When CrAs is measured, the magnetic order is antiferromagnetic.

Researchers measured CeFeO3 (Pnma, weak ferromagnetic moment) and found that its magnetic order is antiferromagnetic.

When YCo4B (2 K) is measured, the magnetic order is ferromagnetic.

When FeI2 is measured, the magnetic order is antiferromagnetic.

When BiFeO3 (R3c, R3c perovskite, G-type with incommensurate cycloidal modulation, period about 62 nm) is measured, the magnetic order is antiferromagnetic.

Researchers measured HoMn2H4.3 (rhombohedral δ (C15-derived)) and found that its magnetic order is antiferromagnetic.

When ZrZn2 (Laves phase) is measured, the magnetic order is ferromagnetic.

When BaIrO3 (C2/m, polycrystal, monoclinic) is measured, the magnetic order is ferromagnetic.

Researchers measured YbVO3 (perovskite, canted) and found that its magnetic order is antiferromagnetic.

When DyFeO3 (orthorhombic orthoferrite) is measured, the magnetic order is antiferromagnetic.

Researchers measured FeBr2 (crystalline) and found that its magnetic order is antiferromagnetic.

When MnF2 (bc tetragonal) is measured, the magnetic order is antiferromagnetic.

Researchers measured Au0.8Fe0.2 (inhomogeneous ferromagnet) and found that its magnetic order is ferromagnetic.

When Cr (spin-density wave) is measured, the magnetic order is antiferromagnetic.

When Fe7Si8O22(OH)2 (grunerite, spin-canted below 7 K) is measured, the magnetic order is antiferromagnetic.

Researchers measured PuSb (Fm-3m, NaCl type) and found that its magnetic order is ferromagnetic.